Measured properties

Measurements on RbI (Fm-3m, NaCl type) yield a static permittivity of 4.8. Measurements on S (Fddd, orthorhombic, principal axis II, middle principal value) yield a static permittivity of 4. Measurements on NaBrO3 (constant stress, at 1 kHz, along a, 298 K) yield a static permittivity of 5.7. Measurements on LiTaO3 (at 100 kHz, 298 K) yield a static permittivity of 54. Measurements on Al2O3 (at 10 GHz) yield a static permittivity of 9.9. Measurements on PbNb2O6 (ceramic, poled piezoelectric ceramic) yield a static permittivity of 225. By experiment, one obtains for Al2SiO4F2 (topaz, at 100 kHz, mineral sample before irradiation, 298 K) a static permittivity of 6.4. By experiment, one obtains for Ni3B7O13I (eps11, 260 K) a static permittivity of 14. Measurements on (K0.5Na0.5NbO3)0.91(AgSbO3)0.09 (at 1 kHz, 0.75 mol% MnO2 added) yield a static permittivity of 1400. By experiment, one obtains for TeO2 (ceramic, at 4 GHz) a static permittivity of 19. By experiment, one obtains for BaTiO3 (ferroelectric perovskite, 4mm, clamped (constant strain), in the basal plane) a static permittivity of 2000. Measurements on PbZr0.53Ti0.47O3 (ceramic, poled ceramic, along poling axis, constant stress, 298 K) yield a static permittivity of 544. By experiment, one obtains for Ca30Ti9Mg7Nb14O90 (ceramic, microwave frequency) a static permittivity of 42. Measurements on Mg0.06Hf0.06Al0.88N (film, at 10 kHz, through film thickness, 298 K) yield a static permittivity of 12. By experiment, one obtains for Ba3MgNb2O9 (ceramic, perovskite, at about 10 GHz) a static permittivity of 32. Measurements on Na3Bi (P63/mmc, hexagonal) yield a static permittivity of 120.